Values from experiment

When MnO (AF rB1 (rhombohedrally distorted B1)) is measured, the pressure derivative of the bulk modulus is 3.6.

When Fe (ε, high-pressure phase, equation of state extrapolated to zero pressure) is measured, the pressure derivative of the bulk modulus is 4.97.

When PON (cristobalite-type, fourth-order Birch-Murnaghan fit to 55 GPa, 298 K) is measured, the pressure derivative of the bulk modulus is 1.78.

Researchers measured MgSiO3 (orthoenstatite, isothermal) and found that its pressure derivative of the bulk modulus is 8.6.

Researchers measured B and found that its pressure derivative of the bulk modulus is 3.3.

Researchers measured Rb3C60 (cubic, from a modified equation of state, 300 K) and found that its pressure derivative of the bulk modulus is 4.5.